Q: What work function has been measured for La (film, polycrystalline)?
A: 3.5 eV.

Task: give the experimental result for Ce.
Answer: work function 2.88 eV

Task: give the experimental result for W ((001) face, Richardson plot, extrapolated to 0 K).
Answer: work function 4.52 eV

Task: give the experimental result for ZrC (apparent (Richardson) work function, fused sample).
Answer: work function 3.8 eV